composition, source, magnetic order
"CaMnO3 (G-type, two-sublattice)", experimental, antiferromagnetic
"UCu2As2 (P-3m1, CaAl2Si2 type)", experimental, ferromagnetic
"CaCrO3 (orthorhombic perovskite, weak ferromagnetic component below 90 K)", experimental, antiferromagnetic
HoZn, experimental, ferromagnetic
Sr2FeMoO6 (ordered double perovskite), experimental, ferrimagnetic
Cr2S3 (CVD-grown), experimental, ferrimagnetic
"LaFeO3 (perovskite, canted moments, weak ferromagnetism)", experimental, antiferromagnetic
Fe3GeC0.45 (face-centered cubic T3BCx carbide), experimental, ferromagnetic